Li | measured | heat capacity 23.2 J/(mol K)
InP (F-43m) | measured | heat capacity 45.44 J/(mol K)
KF(H2O)4 | measured | heat capacity 234 J/(mol K)
ZnAl2O4 (298 K) | measured | heat capacity 119.36 J/(mol K)